By experiment, one obtains for Gd3Al5O12 (Ia-3d, garnet) a unit cell of a = 12.12 Å. By experiment, one obtains for PbZrS3 (orthorhombic, setting with b as longest axis) a unit cell of a = 9.04 Å, b = 13.93 Å, c = 3.77 Å.